Laboratory data

MgSO4(H2O)6 (hexahydrite) by measurement -> monoclinic angle β 98 °
Mg2NiH4 (monoclinic) by measurement -> monoclinic angle β 93 °
Na2OsF6 (II, Na2SnF6 type) by measurement -> monoclinic angle β 117 °
NH4VBP2O8(OH) (monoclinic) by measurement -> monoclinic angle β 102 °